HfB2 (hot hardness, 296 K) by measurement -> not stated hardness 27 GPa